Experimental results

formula & method & volume thermal expansion coefficient [10⁻⁶/K] \\
\hline
CaO (lime, 298 K) & experiment & 28.1 \\
Mg2SiO4 (forsterite, 298 K) & experiment & 24 \\
LiOH (293 to 393 K) & experiment & 80 \\
ZrW2O8 (cubic, from lattice parameter, 200 K) & experiment & -28.42 \\
Ca3SiO5 (300 K) & experiment & 25.7 \\
BeO (1173 K) & experiment & 22 \\
Te (trigonal, 298 K) & experiment & 52.8 \\
As2O3 (mean over range, 273 to 323 K) & experiment & 110 \\
Sc2O3 & experiment & 27 \\
Al0.5Ga0.5PO4 (F-43m, powder, high-cristobalite, above the low-high cristobalite transition) & experiment & 16.6 \\
KMg3(Si3Al)O10F2 (C2/m, fluor-phlogopite, mean above 400 °C) & experiment & 30.6 \\
Mg1.8Fe0.2SiO4 (olivine, 600 K) & experiment & 33.5 \\
Al2SiO5 (kyanite, 673 K) & experiment & 28 \\
Al0.2Ga0.8PO4 (F-43m, high cristobalite, cubic, above transition at 506 C) & experiment & 19.3 \\
LiI (fcc, 298 K) & experiment & 177 \\
SiO2 (α-quartz, 298 K) & experiment & 35.4 \\
Pd (293 K) & experiment & 34.5 \\
Mg (solid at the melting point) & experiment & 110 \\
Sn (β, 423 K) & experiment & 80.2 \\
In2O3 (cubic, 298 to 1273 K) & experiment & 26.2 \\
CaCO3 (vaterite, 298 K) & experiment & 35.5 \\
Ag (80 K) & experiment & 38.4 \\
Al (298 K) & experiment & 72 \\
NaI (194 to 273 K) & experiment & 135 \\
Fe2SiO4 (fayalite, 1073 K) & experiment & 31 \\
Au (fcc) & experiment & 43.2 \\
PbS (galena, 273 to 373 K) & experiment & 55.8 \\
Ag1.5Cu0.5Se (Fm-3m, fcc, 523 to 573 K) & experiment & 113.97 \\
PbMoO4 & experiment & 45 \\
Pb (Fm-3m, fcc (A1), 298 K) & experiment & 87.3 \\
Al2O3 (corundum, mean above 298 K, relative to 298 K volume) & experiment & 25 \\
Ag (700 K) & experiment & 64 \\